LaNi5 (P6/mmm, CaCu5 type, 298 K) was studied experimentally, and its unit cell equals a = 5.013 Å, c = 3.986 Å.

As measured, Li1.20Mn0.55Ni0.16Co0.09O2 (powder, layered) is found to have a unit cell of a = 2.855 Å, c = 14.245 Å.

Ti2GaC was studied experimentally, and its unit cell equals a = 3.07 Å, c = 13.52 Å.

K2CuCl4(H2O)2 (P42/mnm, mitscherlichite, artificial material) was studied experimentally, and its unit cell equals a = 7.47 Å, c = 7.9 Å.

As measured, Cd4PAsBr3 (Pa-3) is found to have a unit cell of a = 12.521 Å.

Er(Rh0.85Ru0.15)4B4 (I41/acd, LuRu4B4 type) was studied experimentally, and its unit cell equals a = 7.468 Å, c = 14.862 Å.

ZnS (F-43m, sphalerite, natural mineral, under 0.1% Fe) was studied experimentally, and its unit cell equals a = 5.408 Å.

As measured, NiFe3N (Pm-3m, cubic antiperovskite) is found to have a unit cell of a = 3.79 Å.

As measured, BiMnO3 (film, pseudocubic, out-of-plane, epitaxial on SrTiO3(001)) is found to have a unit cell of b = 3.99 Å.

NiZn (Pm-3m, β, CsCl type, high-temperature phase, above 890°) was studied experimentally, and its unit cell equals a = 2.914 Å.

As measured, GaS (film, face-centred cubic, free-standing film annealed at 450 C) is found to have a unit cell of a = 5.5 Å.

As measured, Ge0.75Pt0.25O2 (P42/mnm, powder, rutile) is found to have a unit cell of a = 4.432 Å, c = 2.932 Å.

CsPuF6 (rhombohedral) was studied experimentally, and its unit cell equals a = 8.006 Å, c = 8.37 Å.

CdTi0.4Cr1.6S4 (Fd-3m, spinel) was studied experimentally, and its unit cell equals a = 10.257 Å.

ZnS (P63mc, wurtzite, from (10-10) surface unit mesh) was studied experimentally, and its unit cell equals a = 3.811 Å, c = 6.234 Å.

Cu2MnSn (Fm-3m, Cu2AlMn type (L21), high-temperature phase) was studied experimentally, and its unit cell equals a = 6.161 Å.